Reported measurements

Mg by measurement -> Poisson's ratio 0.29